KMnO4 (298 K) by measurement -> heat capacity 119.2 J/(mol K)
Mg(NO3)2 (298 K) by measurement -> heat capacity 149.92 J/(mol K)
Zn (average specific heat of solid) by measurement -> heat capacity 25.5 J/(mol K)
MnAl2O4 (298 K) by measurement -> heat capacity 124.63 J/(mol K)
SiC (corrected for SiO2 impurity, 294.6 K) by measurement -> heat capacity 26.3 J/(mol K)
MnSe (99.33% pure sample, 287 K) by measurement -> heat capacity 51.04 J/(mol K)
MoO3 (298.15 K) by measurement -> heat capacity 74.88 J/(mol K)
Cu (powder, relative to water = 1, a few degrees above 0 C) by measurement -> heat capacity 25.2 J/(mol K)
Fe (mean, ingot iron, 99.9+%, 273 to 373 K) by measurement -> heat capacity 25.2 J/(mol K)
Pb (average specific heat) by measurement -> heat capacity 26.9 J/(mol K)
Cu2O (298 K) by measurement -> heat capacity 63.68 J/(mol K)
Cu (290 K) by measurement -> heat capacity 24.58 J/(mol K)
C (Fd-3m, diamond, 298 K) by measurement -> heat capacity 6.2 J/(mol K)
Rh (273 K) by measurement -> heat capacity 26 J/(mol K)
Cu (288 K) by measurement -> heat capacity 25.2 J/(mol K)
TiO2 (rutile, 293 K) by measurement -> heat capacity 54.3 J/(mol K)
NaCN (cubic) by measurement -> heat capacity 70.37 J/(mol K)
SnS (solidified from melt, 286 to 371 K) by measurement -> heat capacity 52.8 J/(mol K)
Te (298 K) by measurement -> heat capacity 25.65 J/(mol K)
MgCO3 by measurement -> heat capacity 70.5 J/(mol K)
RbCl (298 K) by measurement -> heat capacity 51.2 J/(mol K)
PbO (300 K) by measurement -> heat capacity 45.84 J/(mol K)
S (273 K) by measurement -> heat capacity 21.88 J/(mol K)
Al (commercial purity) by measurement -> heat capacity 24 J/(mol K)
ZrB2 by measurement -> heat capacity 44.3 J/(mol K)
SbCl3 (298.15 K) by measurement -> heat capacity 110.5 J/(mol K)
Cu2Sb (298 K) by measurement -> heat capacity 81 J/(mol K)
SiC (ceramic, 300 K) by measurement -> heat capacity 29.6 J/(mol K)
Nd (298 K) by measurement -> heat capacity 27.41 J/(mol K)
Se (mean over range, 273 to 373 K) by measurement -> heat capacity 26.8 J/(mol K)
IrO2 (298 K) by measurement -> heat capacity 57.32 J/(mol K)
LaF3 by measurement -> heat capacity 99.6 J/(mol K)